Reported measurements

According to lab measurements, Al6Si2O13 (mullite, congruent) has a melting point of 1850 °C. In the laboratory, UB2 shows a melting point of 2371 °C.